Laboratory data

Experiment gives Be (hexagonal, adiabatic, 300 K) an elastic constant C44 of 162.5 GPa.
Experiments find that Rb (298 K) has an elastic constant C44 of 1.64 GPa.
Experiments find that Ti (hcp) has an elastic constant C44 of 47 GPa.
Experiments find that LiBr (Fm-3m, NaCl structure, adiabatic, 298 K) has an elastic constant C44 of 19.3 GPa.
Experiment gives Al2O3 (R-3c, corundum, 1200 K) an elastic constant C44 of 123.2 GPa.
Experiment gives B5.6C (298 K) an elastic constant C44 of 164.79 GPa.
Experiments find that LiI (Fm-3m, NaCl structure, adiabatic, 298 K) has an elastic constant C44 of 14.07 GPa.
Experiment gives Ti0.27V0.73 (β (bcc)) an elastic constant C44 of 41.48 GPa.
Experiment gives RbBr an elastic constant C44 of 3.82 GPa.
Experiments find that Y3Ga5O12 (garnet, 300 K) has an elastic constant C44 of 95.5 GPa.
Experiments find that CaF2 (194.5 K) has an elastic constant C44 of 35 GPa.
Experiments find that Au0.25Cu0.75 (Fm-3m, A1, adiabatic, 298 K) has an elastic constant C44 of 65.5 GPa.
Experiment gives AlN (film, sputtered c-axis-oriented polycrystalline film) an elastic constant C44 of 116 GPa.
Experiments find that Na (300 K) has an elastic constant C44 of 4.2 GPa.
Experiments find that Th (Fm-3m, α, fcc, 80 K) has an elastic constant C44 of 49.52 GPa.
Experiment gives Ti (P63/mmc, hcp, 73 K) an elastic constant C44 of 50.5 GPa.
Experiments find that Sc (hcp, 298 K) has an elastic constant C44 of 27.7 GPa.
Experiments find that Ni (cubic, 298 K) has an elastic constant C44 of 124.7 GPa.
Experiments find that (PbMg0.3333Nb0.6667O3)0.67(PbTiO3)0.33 (poled, small signal) has an elastic constant C44 of 69 GPa.
Experiments find that Ti0.7678Nb0.1648Ta0.0338Zr0.0336 (Im-3m, β (bcc), composition converted from wt%) has an elastic constant C44 of 35.8 GPa.
Experiments find that CsAl(SO4)2(H2O)12 has an elastic constant C44 of 8.4 GPa.
Experiment gives Nb3Sn (Pm-3n, A15) an elastic constant C44 of 39.6 GPa.
Experiment gives SiO2 (α-quartz) an elastic constant C44 of 58.3 GPa.
Experiment gives SrO (160 K) an elastic constant C44 of 59.6 GPa.